## YB6 (X-ray density, nominal MB6)
Measured results
density: 3.695 g/cm³

## Fe (whisker, 293 K)
Measured results
density: 7.8 g/cm³

## NbGe0.15 (cubic Nb3Ge, Ge-poor limit of Nb3Ge phase at 1600 C)
Measured results
density: 8.64 g/cm³

## Ce2C3 (cubic, 298 K)
Measured results
density: 6.9 g/cm³